Values from experiment

AgInS2 (P63mc, wurtzite, high-temperature form) | lab-measured | unit cell a = 4.129 Å, c = 6.687 Å